Reported measurements

formula & method & longitudinal speed of sound [m/s] \\
\hline
U (Cmcm, A20) & experiment & 3370 \\
Cu (approximate typical value, 298 K) & experiment & 4800 \\
Sn (293 K) & experiment & 3380 \\
Cu (from measured elastic properties) & experiment & 4700 \\
Al2O3 (ceramic, spark plasma sintered, about 99% dense) & experiment & 10623 \\
Ti3AlCN (312 MAX phase) & experiment & 9092 \\
ZnO (P63mc, film, wurtzite) & experiment & 6336 \\
Sr (Fm-3m, α (Cu type, fcc)) & experiment & 2780 \\
Bi0.96Pb0.04CuSe0.9Te0.1O (polycrystal, sample density 8.16 g/cm3, 300 K) & experiment & 3437 \\
Cu & experiment & 4660 \\
GeO2 (amorphous) & experiment & 3510 \\
Ag (fcc, mode not stated in source) & experiment & 3650 \\
Fe (polycrystal, bcc) & experiment & 5912 \\
Zn4Si2O7(OH)2(H2O) (hemimorphite, near b-c plane; along = direction cosines, along [-0.014,0.492,0.870], 298 K) & experiment & 5582 \\
C (Fd-3m, diamond, along [110]) & experiment & 18200 \\
Al2O3 (R-3c, sapphire) & experiment & 11500 \\